{"formula": "Pd9Te4 (P21/c, at 500 nm, telluropalladinite, polished section)", "source": "lab-measured", "reflectance [%]": 47.8}
{"formula": "SiO2 (amorphous, at 10000 nm, smooth surface, 1 mm plate)", "source": "lab-measured", "reflectance [%]": 19}